{"formula": "GaSb (F-43m, zincblende, 298 K)", "source": "measured", "heat capacity [J/(mol K)]": 48.6}
{"formula": "Ca (mean over range, 273 to 373 K)", "source": "measured", "heat capacity [J/(mol K)]": 24.8}
{"formula": "SiO2 (amorphous, quartz glass)", "source": "measured", "heat capacity [J/(mol K)]": 45.3}
{"formula": "NpO2 (298.15 K)", "source": "measured", "heat capacity [J/(mol K)]": 66.2}
{"formula": "CaB2O4 (300 K)", "source": "measured", "heat capacity [J/(mol K)]": 104.4}
{"formula": "Ga (α, orthorhombic, 298 K)", "source": "measured", "heat capacity [J/(mol K)]": 25.9}
{"formula": "CaSO4 (α-soluble anhydrite, 294.4 K)", "source": "measured", "heat capacity [J/(mol K)]": 99.54}
{"formula": "Na2CrO4 (orthorhombic, 298 K)", "source": "measured", "heat capacity [J/(mol K)]": 142.1}
{"formula": "Co3N (298 K)", "source": "measured", "heat capacity [J/(mol K)]": 91.9}
{"formula": "AlBr3 (298.15 K)", "source": "measured", "heat capacity [J/(mol K)]": 101.7}
{"formula": "Ni (99.9% pure, 293 K)", "source": "measured", "heat capacity [J/(mol K)]": 26.15}
{"formula": "Zn (approximate value, 294 K)", "source": "measured", "heat capacity [J/(mol K)]": 25.4}
{"formula": "MnCO3 (298 K)", "source": "measured", "heat capacity [J/(mol K)]": 81.5}
{"formula": "Cr(NO3)3(H2O)9 (298 K)", "source": "measured", "heat capacity [J/(mol K)]": 457}
{"formula": "NiO (298 K)", "source": "measured", "heat capacity [J/(mol K)]": 44.3}
{"formula": "Al2O3 (R-3c, sapphire, 310 K)", "source": "measured", "heat capacity [J/(mol K)]": 74}